Reported measurements

MnO (type 2 ordering) | lab-measured | magnetic order antiferromagnetic
GaCMn3 (low-temperature phase, ferromagnetic (111) sheets coupled antiparallel) | lab-measured | magnetic order antiferromagnetic
ErBa2Cu3O7 (oxygen content 7-x, x not stated; rare-earth moments) | lab-measured | magnetic order antiferromagnetic
CeFe10SiC0.5 (I41/amd, BaCd11 type) | lab-measured | magnetic order ferromagnetic
La2Sr2MnCoO8 (K2NiF4 type) | lab-measured | magnetic order ferromagnetic
MnCO3 (R-3c, trigonal, weak spontaneous moment) | lab-measured | magnetic order antiferromagnetic
FeOOH (β, non-stoichiometric, contains halide and water) | lab-measured | magnetic order antiferromagnetic
Nd2NiB10 (Pbam) | lab-measured | magnetic order antiferromagnetic
HoMo6S8 (Chevrel phase, below reentrance at 0.65 K; sinusoidal order just above) | lab-measured | magnetic order ferromagnetic
Au3Mn (atomically ordered state) | lab-measured | magnetic order antiferromagnetic
PrMnO3 (perovskite, low Mn4+ content) | lab-measured | magnetic order antiferromagnetic
CrCl3 | lab-measured | magnetic order antiferromagnetic
K0.5Rb1.5AgF4 (2D ferromagnetic coupling) | lab-measured | magnetic order ferromagnetic
Cu2MnSn (Heusler alloy, approximate composition) | lab-measured | magnetic order ferromagnetic
Ba2Cu3O4Cl2 (polycrystal, Cu(1) and Cu(2) sublattices order separately) | lab-measured | magnetic order antiferromagnetic
Mn2SnO4 (Fd-3m, spinel) | lab-measured | magnetic order ferrimagnetic